Laboratory data

By experiment, one obtains for CdCl2 (R-3m, C19, 298.15 K) a formation enthalpy of -392 kJ/mol.
Measurements on Na2SiO3 (crystalline, 298.16 K) yield a formation enthalpy of -1530 kJ/mol.